[experimental] In: superconducting temperature = 3.4 K
[experimental] H0.05Nb0.95: superconducting temperature = 7.8 K
[experimental] Ta33.5Nb33.5Hf11Mo11W11: superconducting temperature = 4.3 K
[experimental] Ga (film, β, fine-grained film deposited in oxygen, tentative phase assignment): superconducting temperature = 6.4 K
[experimental] Be (nominal value): superconducting temperature = 0.021 K
[experimental] Ti0.65Nb0.25Re0.10 (annealed 1100 C, quenched, cold drawn 99.9%): superconducting temperature = 5.4 K
[experimental] HgBa2Ca2Cu3O8: superconducting temperature = 133 K
[experimental] YNi2B2C: superconducting temperature = 17 K
[experimental] Os0.055Re0.945: superconducting temperature = 1.9 K
[experimental] Bi1.7Pb0.3Sr2CaCu2O8.054 (ceramic, orthorhombic, onset, sintered in N2): superconducting temperature = 82 K
[experimental] Ti0.65Hf0.1Nb0.25 (homogenized and cold-worked 99.9%, approximate): superconducting temperature = 6.8 K
[experimental] Nb3P (Ti3P type): superconducting temperature = 1.8 K
[experimental] YBa2Cu2.7Ni0.3O6.88 (orthorhombic 1-2-3, onset): superconducting temperature = 70 K
[experimental] LiTi2O4 (cubic): superconducting temperature = 14 K
[experimental] TiO (cubic): superconducting temperature = 2.5 K
[experimental] Ti (film, vacuum deposited film): superconducting temperature = 0.41 K
[experimental] YRh4B4 (I4/mmm, body-centred tetragonal, high-pressure synthesised): superconducting temperature = 10 K
[experimental] MoRe3: superconducting temperature = 9.9 K
[experimental] Bi4O4S3 (polycrystal, onset): superconducting temperature = 8.6 K
[experimental] YBa2Cu3O7 (ceramic, transition midpoint, unirradiated): superconducting temperature = 90 K
[experimental] Tm2Fe3Si5 (primitive tetragonal, upper transition of reentrant superconductor): superconducting temperature = 1.3 K
[experimental] Y2Ba4Cu7O15 (nominal oxygen content): superconducting temperature = 90 K
[experimental] TlBa2Ca3Cu4O11 (Tl1234, nominal composition): superconducting temperature = 122 K
[experimental] Bi2Sr2CaCu2O8 (film, 2212, zero resistance, as-grown film cooled in 1 atm oxygen): superconducting temperature = 70 K